Experimental results

According to lab measurements, Si3N4 (amorphous, film, reactively sputtered at 0.55 Pa, N/Si 1.42) has a breakdown field of 5.5 MV/cm.
In the laboratory, GaN (hexagonal, 298 K) shows a breakdown field of 3 MV/cm.
In the laboratory, Gd2O3 (film, epitaxial 700 A film on GaN, leakage through dislocations) shows a breakdown field of 0.3 MV/cm.
In the laboratory, SiC (P63mc, 4H) shows a breakdown field of 3.3 MV/cm.
In the laboratory, BeO (ceramic) shows a breakdown field of 0.34 MV/cm.
In the laboratory, KCl (288 K) shows a breakdown field of 1.2 MV/cm.
According to lab measurements, BaTiO3 (amorphous, film) has a breakdown field of 3 MV/cm.
In the laboratory, KCl (along [100], 298 K) shows a breakdown field of 1 MV/cm.
According to lab measurements, SiO2 (amorphous, film, dry thermal oxidation) has a breakdown field of 9 MV/cm.
In the laboratory, Al2O3 (amorphous, film, nominal AlxOy, solution-processed with deep UV at 150 °C) shows a breakdown field of 4.1 MV/cm.
In the laboratory, BeO (ceramic) shows a breakdown field of 0.106 MV/cm.
According to lab measurements, AlN (film, polycrystalline laser CVD film, 0.3-1.2 um thick) has a breakdown field of 3 MV/cm.
According to lab measurements, SiC (4H, in the basal plane, 298 K) has a breakdown field of 2.2 MV/cm.
In the laboratory, SrTiO3 (film, 643 nm sputtered film on Pt/STO) shows a breakdown field of 4.26 MV/cm.
In the laboratory, BN (polycrystal, hexagonal, pyrolytic BN, 298 K) shows a breakdown field of 0.56 MV/cm.
In the laboratory, Ge (diamond structure, 298 K) shows a breakdown field of 0.1 MV/cm.
According to lab measurements, Al2O3 (film, dc, anodized film 6000 A thick, 298 K) has a breakdown field of 1.5 MV/cm.
According to lab measurements, Bi2O3 (film, reactively sputtered) has a breakdown field of 0.7 MV/cm.
According to lab measurements, PbZrO3 (polycrystal, dense, 0.016 cm thick, 293 K) has a breakdown field of 0.079 MV/cm.
According to lab measurements, Al2O3 (ceramic, 99.5% purity, DC) has a breakdown field of 0.315 MV/cm.
According to lab measurements, SiO2 (amorphous, film, approximate; gate oxide thermally grown on 3C-SiC/Si at 1300 °C, dry O2 plus N2O anneal) has a breakdown field of 8 MV/cm.
According to lab measurements, Si has a breakdown field of 0.4 MV/cm.
In the laboratory, SiC (P63mc, 6H, approximate) shows a breakdown field of 3 MV/cm.
According to lab measurements, CdTe has a breakdown field of 0.4 MV/cm.